Measured properties

AlAs0.56Sb0.44 (film, at 1300 nm, lattice-matched to InP) by measurement -> refractive index 3.07